Experimental results

[experimental] Ag2HgI4 (second transition under pressure, from a high-pressure phase): transition pressure = 7.5 kbar
[experimental] MnCr2S4 (Fd-3m, spinel, to monoclinic cation-deficient NiAs-type structure, 513 K): transition pressure = 53 kbar
[experimental] RbCl (Fm-3m, NaCl structure, to CsCl structure (Pm3m)): transition pressure = 5.2 kbar
[experimental] S4N4 (second-order transition, to unspecified structure, 295 K): transition pressure = 7 kbar